{"formula": "Cs2B18O28 (P2221, β, mean, triborate ring external, four-coordinated B, for B-O, 298 K)", "source": "experimental", "bond length [Å]": 1.461}
{"formula": "NaN3 (β, body-centred rhombohedral, for Na-N)", "source": "experimental", "bond length [Å]": 2.48}
{"formula": "(NH4)2MoOBr5 (halogen trans to O, for Mo-Br)", "source": "experimental", "bond length [Å]": 2.83}
{"formula": "La (hexagonal ABAC, for La-La, 298 K)", "source": "experimental", "bond length [Å]": 3.73}
{"formula": "SeF3NbF6 (R3, shortest of several, Se(1)-F(12), for Se-F)", "source": "experimental", "bond length [Å]": 1.69}
{"formula": "Mo6Br12(H2O)2 (terminal water, for Mo-O)", "source": "experimental", "bond length [Å]": 2.19}
{"formula": "CaAl2Si2O8 (P-1, anorthite, mean of T2moi site, for Si-O)", "source": "experimental", "bond length [Å]": 1.628}
{"formula": "PtP2 (pyrite type, for Pt-P, 298 K)", "source": "experimental", "bond length [Å]": 2.391}
{"formula": "PbO (P4/nmm, litharge (red, α, B10 type), for Pb-O)", "source": "experimental", "bond length [Å]": 2.31}
{"formula": "H2O (P42/nmc, ice VI, high-pressure phase held at 1 atm, for O-O, 98 K)", "source": "experimental", "bond length [Å]": 2.81}
{"formula": "Li3ScF6 (for Sc-F)", "source": "experimental", "bond length [Å]": 2.018}
{"formula": "RhAs2 (P21/c, arsenopyrite type, shorter, bonding metal-metal distance, for Rh-Rh, 298 K)", "source": "experimental", "bond length [Å]": 2.83}
{"formula": "MgBi2O6 (trirutile, mean Bi-O distance, for Bi-O)", "source": "experimental", "bond length [Å]": 2.1}
{"formula": "Nd0.8Sr0.2Mn0.9Co0.1O3 (Pnma, powder, orthorhombic perovskite, mixed Mn/Co site to O2, mean, freeze-dried sample, for Mn-O)", "source": "experimental", "bond length [Å]": 1.97}
{"formula": "V3Au (Pm-3n, A15, for V-V)", "source": "experimental", "bond length [Å]": 2.44}
{"formula": "Cs11O3 (P21/c, mean of shortest metal-metal contacts within cluster, for Cs-Cs)", "source": "experimental", "bond length [Å]": 3.67}
{"formula": "SiF4 (intramolecular bond in molecular crystal, for Si-F)", "source": "experimental", "bond length [Å]": 1.521}
{"formula": "Dy65Al35 (amorphous, asymmetric line shape analysis, for Dy-Al, 200 K)", "source": "experimental", "bond length [Å]": 3.1}
{"formula": "PbF2 (Fm-3m, CaF2 structure, for Pb-F)", "source": "experimental", "bond length [Å]": 2.57}
{"formula": "ICl (α, longer of two inequivalent I-Cl bonds, for I-Cl)", "source": "experimental", "bond length [Å]": 2.44}
{"formula": "Li2SrSiO4 (P3121, shortest of four distinct Sr-O distances, for Sr-O)", "source": "experimental", "bond length [Å]": 2.536}
{"formula": "Ne (Fm-3m, fcc, low temperature, for Ne-Ne)", "source": "experimental", "bond length [Å]": 3.16}
{"formula": "SiC (P63mc, carborundum III (B5 type), for Si-C)", "source": "experimental", "bond length [Å]": 1.9}
{"formula": "CoPS3 (one of three inequivalent bond pairs in MS6 octahedron, for Co-S)", "source": "experimental", "bond length [Å]": 2.504}
{"formula": "KSc(MoO4)2 (P-3m1, for Sc-O)", "source": "experimental", "bond length [Å]": 2.01}
{"formula": "Fe3O4 (magnetite, mean over octahedral Fe site, for Fe-O)", "source": "experimental", "bond length [Å]": 2.05}
{"formula": "NdTaO4 (P2/c, monoclinic, shortest of four Nd-O distances, for Nd-O)", "source": "experimental", "bond length [Å]": 2.371}
{"formula": "La2SiO5 (X1, monoclinic, shortest, La2 site (seven-coordinated), for La-O)", "source": "experimental", "bond length [Å]": 2.324}
{"formula": "Cs2CuCl4 (Pnma, shortest in distorted tetrahedron, for Cu-Cl)", "source": "experimental", "bond length [Å]": 2.18}
{"formula": "AgBr (six-coordinate structure, for Ag-Br)", "source": "experimental", "bond length [Å]": 2.89}
{"formula": "Tl2(Ba0.8Sr0.2)2Ca2Cu3O9.75 (I4/mmm, powder, Cu2-O2 in-plane, Tl site about 10% deficient, for Cu-O)", "source": "experimental", "bond length [Å]": 1.9243}
{"formula": "Ni21Sn2B6 (Fm-3m, C6Cr23 type, for Ni-Ni)", "source": "experimental", "bond length [Å]": 2.4}